Measured properties

Si3N4 ((0001) face, type II alignment, GaN (0001) surface, with GaN, Si3N4's edge is higher) | measured | size of the valence band offset 0.4 eV
CuO (powder, with CeO2, CuO's edge is higher) | measured | size of the valence band offset 1.6 eV
GaAs ((110) face, GaAs 1x1 starting surface, with Ge) | measured | size of the valence band offset 0.43 eV
HfO2 (film, ALD film at 200 °C, interfacial oxides present, with In0.53Ga0.47As) | measured | size of the valence band offset 2.9 eV
GaSb (with Si, Si's edge is higher) | measured | size of the valence band offset 0.05 eV
CdTe (zincblende, light hole, strained quantum well, approximate, with MnTe, CdTe's edge is higher) | measured | size of the valence band offset 0.16 eV
Fe2O3 (film, hematite, approximate value, with Nb2O5) | measured | size of the valence band offset 1 eV
Ge ((110) face, Ge grown on ZnSe, with ZnSe, Ge's edge is higher) | measured | size of the valence band offset 1.5 eV
Ga0.7Al0.3As (with GaAs, GaAs's edge is higher, 300 K) | measured | size of the valence band offset 0.13 eV
AlN (listed as AlN/InN, c-sapphire substrate, with InN) | measured | size of the valence band offset 1.3 eV
Ga0.47In0.53As (with Al0.48In0.52As) | measured | size of the valence band offset 0.2 eV
SiO2 (amorphous, film, approximate hole barrier, with Si, Si's edge is higher) | measured | size of the valence band offset 4.9 eV
GaAs (approximate, (001) superlattice, with AlAs, GaAs's edge is higher) | measured | size of the valence band offset 0.55 eV
Si (with GaN) | measured | size of the valence band offset 1.8 eV
Al0.2Ga0.8As (isotype p-p heterojunction, from measured and simulated C/V, with Al0.5Ga0.5As) | measured | size of the valence band offset 0.11 eV
InAs (with Si) | measured | size of the valence band offset 0.15 eV
InAs (with Ge, Ge's edge is higher) | measured | size of the valence band offset 0.33 eV
GaAs (film, (110) face, GaAs grown on AlAs, MBE at 580 C, with AlAs) | measured | size of the valence band offset 0.4 eV
Al2O3 (film, CVD Al2O3, with GaN) | measured | size of the valence band offset 1.5 eV
Al2O3 (film, ALD oxide, InGaAs strained on GaAs, with In0.15Ga0.85As, In0.15Ga0.85As's edge is higher) | measured | size of the valence band offset 3.8 eV
Al2O3 (film, ALD Al2O3 on PLD film, type I, with (Al0.2Ga0.8)2O3, (Al0.2Ga0.8)2O3's edge is higher) | measured | size of the valence band offset 0.23 eV
CdTe (with Te) | measured | size of the valence band offset 0.26 eV
ZnSe (ZnSe deposited on GaAs at 300 C, with GaAs) | measured | size of the valence band offset 0.96 eV
Si0.7Ge0.3 ((100) face, pseudomorphic, strained alloy on Si substrate, with Si, Si0.7Ge0.3's edge is higher) | measured | size of the valence band offset 0.22 eV
CuIn3Se5 (film, with CdS, CuIn3Se5's edge is higher) | measured | size of the valence band offset 0.9 eV
AlAs (average, amorphous or crystalline Ge on AlAs and AlAs on Ge(100), with Ge) | measured | size of the valence band offset 0.86 eV
Si ((100) face, with SiO2, Si's edge is higher) | measured | size of the valence band offset 4.3 eV
LaAlO3 (amorphous, with Si, Si's edge is higher) | measured | size of the valence band offset 3.2 eV
CdS (10 A Ge overlayer on CdS substrate, with Ge) | measured | size of the valence band offset 1.9 eV
Ga2O3 (amorphous, amorphous Ga2O3 with 6H-SiC, by PVD, with SiC, SiC's edge is higher) | measured | size of the valence band offset 2.8 eV
InAs ((001) face, with AlSb, AlSb's edge is higher) | measured | size of the valence band offset 0.13 eV
Ge (film, Ge pseudomorphically strained on Si, with Si) | measured | size of the valence band offset 0.83 eV